Reported measurements

## BaSnO3 (at 1000 nm, melt-grown)
Experimental results
refractive index: 1.9

## ZrSiO4 (mean index)
Experimental results
refractive index: 2

## CaWO4 (I41/a, at 589 nm, scheelite, along c)
Experimental results
refractive index: 1.9

## BaF2 (Fm-3m, fluorite, Nd-doped laser crystal)
Experimental results
refractive index: 1.5

## PbCuSO4(OH)2 (at 589 nm, linarite, greatest principal value)
Experimental results
refractive index: 1.9

## Cu (film, at 650 nm, evaporated on glass, annealed or aged)
Experimental results
refractive index: 0.13

## KCl (visible light, 298 K)
Experimental results
refractive index: 1.5

## BaTiSi3O9 (at 589 nm, benitoite, least principal value)
Experimental results
refractive index: 1.8

## GaAs (at 1020 nm, cubic, -43m)
Experimental results
refractive index: 3.5

## Mg3Si2O5(OH)4 (at 589 nm, chrysotile, least principal value)
Experimental results
refractive index: 1.6

## LiF (average index)
Experimental results
refractive index: 1.4

## Na2Fe(SO4)2(H2O)4 (at 589 nm, least principal value)
Experimental results
refractive index: 1.5

## KTaO3 (at 589 nm)
Experimental results
refractive index: 2.2

## PbS (rock salt, 300 K)
Experimental results
refractive index: 4.1

## Fe3(OH)2(PO4)2(H2O)4 (at 589 nm, whitmoreite, greatest principal value)
Experimental results
refractive index: 1.7

## CaMg(B3O4(OH)3)2(H2O)3 (P2/c, at 589 nm, hydroboracite, least principal value)
Experimental results
refractive index: 1.5